[experimental] Mg1.64Fe1.36(PO4)2(OH)0.15(H2O)7.85 (C2/m, at 589 nm, baricite, greatest principal value): refractive index = 1.6
[experimental] LiNbO3 (at 4000 nm, grown from stoichiometric melt, Li/Nb = 1.000, in the basal plane, 293 K): refractive index = 2.1